- As40Se60 (amorphous, film, at 632.8 nm, before light exposure): refractive index (experimental) 3.031
- LaBGeO5 (at 404.7 nm, undoped, in the basal plane, 296 K): refractive index (experimental) 1.8504
- CaMn2(BeSiO4)3 (at 589 nm, trimerite, greatest principal value): refractive index (experimental) 1.725
- LiNbO3 (at 532 nm, doped with 5% MgO, in the basal plane): refractive index (experimental) 2.3251
- MgS (at 589 nm, 298 K): refractive index (experimental) 2.271
- Al2Si4O10(OH)2 (at 589 nm, pyrophyllite, greatest principal value): refractive index (experimental) 1.598
- Y2O3 (median index): refractive index (experimental) 1.92
- K2Ce(NO3)6 (at 589 nm, greatest principal value): refractive index (experimental) 1.717
- Ca2B6O11(H2O)7 (P-1, at 589 nm, meyerhofferite, greatest principal value): refractive index (experimental) 1.56
- GaSe (at 589 nm): refractive index (experimental) 2.94
- MgO (at 5350 nm, 296.45 K): refractive index (experimental) 1.624
- NaCa2Al5Si13O36(H2O)14 (at 589 nm, stilbite, anisotropic crystal): refractive index (experimental) 1.5
- Gd3Sc2Ga3O12 (at 628 nm, garnet): refractive index (experimental) 1.97
- InAs (at 1030 nm, 300 K): refractive index (experimental) 3.613
- BaF2 (infrared optical material): refractive index (experimental) 1.39
- BaCrO4 (at 589 nm, hashemite, orthorhombic): refractive index (experimental) 1.96
- Ca2SiO4 (at 589 nm, uniaxial positive form, along c): refractive index (experimental) 1.738
- Pb3(UO2)6H2(PO4)4O4(H2O)12 (Cmcm, at 589 nm, dewindtite, greatest principal value): refractive index (experimental) 1.74
- ZnO (film, at 632.8 nm, CVD epitaxial film on sapphire, polished): refractive index (experimental) 1.98
- Ca3SiO5 (P1, at 589 nm, triclinic, greatest principal value): refractive index (experimental) 1.724
- YAlO3 (at 1080 nm, Nd-doped laser crystal): refractive index (experimental) 1.9
- Al2O3 (at 2000 nm, sapphire): refractive index (experimental) 1.76
- SiO2 (amorphous, film, at 550 nm, electron-beam evaporated): refractive index (experimental) 1.46
- NH4H2AsO4 (at 300 nm, tetragonal, in the basal plane): refractive index (experimental) 1.6401